{"formula": "UPd2Ge2 (longitudinal spin wave order)", "source": "lab-measured", "Néel temperature [K]": 140}
{"formula": "LaCu3Fe4O12 (perovskite, approximate)", "source": "lab-measured", "Néel temperature [K]": 370}